Tl2GeTe5 possesses a bandgap of 0.17 eV. SrCdGeS4's bandgap is around 2.6 eV. The bandgap of PbGeS3 is approximately 2.57 eV. LiLa3GeS7 is a wide-gap material with a bandgap of around 3.02 eV.